Experiments find that InP (F-43m, zincblende, Gamma valley) has an electron mass of 0.08 m_e.
Experiment gives ZnO (polaron mass, hydrothermally grown) an electron mass of 0.29 m_e.
Experiments find that GaN (P63mc, wurtzite, transport (conductivity) mass, 298 K) has an electron mass of 0.2 m_e.
Experiment gives SnO2 (film, degenerate n-type, Cl-doped, classical Drude analysis) an electron mass of 0.17 m_e.